formula, source, ferroelectric Curie temperature [°C]
"K0.8Na0.2NbO3 (tetragonal-cubic transition, at 10 kHz)", measured, 455
LiNbO3 (approximate), measured, 1150
Sr0.53Ba0.47Nb2O6, measured, 115
"Bi0.47Na0.47Ba0.06TiO3 (ceramic, 001-textured 96%, Bi4Ti3O12 template)", measured, 260